Ca5(AsO3OH)2(AsO4)2(H2O)9 (P21/c, at 589 nm, guerinite, middle principal value) by measurement -> refractive index 1.582
NaAlSi3O8 (P-1, at 589 nm, albite, low temperature modification, natural mineral, 0-10 mol% anorthite, greatest principal value) by measurement -> refractive index 1.5388
NaCl (Fm-3m, at 1256 nm, rock salt, 291 K) by measurement -> refractive index 1.5297
CaB3O4(OH)3(H2O)2 (at 589 nm, meyerhofferite, middle principal value) by measurement -> refractive index 1.535
CsBr (at 4300 nm) by measurement -> refractive index 1.66
Ag3AsS3 (at 632.8 nm, proustite, in the basal plane, 293 K) by measurement -> refractive index 3.019
CaFeSi2O6 (at 589 nm, hedenbergite, least principal value) by measurement -> refractive index 1.718
BaSnO3 (Pm-3m, at 800 nm, cubic perovskite) by measurement -> refractive index 2.07
Se (in the basal plane, 300 K) by measurement -> refractive index 2.5
SiO2 (at 1500 nm, quartz, along c) by measurement -> refractive index 1.537
LiNbO3 (R3c, at 420 nm, 0.5 wt% MgO added, in the basal plane, 298 K) by measurement -> refractive index 2.4144
CdTe (at 4000 nm) by measurement -> refractive index 2.688
CsNO3 (hexagonal) by measurement -> refractive index 1.55
CaCO3 (R-3c, at 1497.2 nm, calcite, relative to air, along c) by measurement -> refractive index 1.4774
MnAl2Si2O6(OH)4 (at 589 nm, carpholite) by measurement -> refractive index 1.629
Na2CO3 (powder) by measurement -> refractive index 1.5